Values from experiment

## Ge (intrinsic, purest form, drift, 300 K)
Experimental results
electron mobility: 3900 cm²/(V s)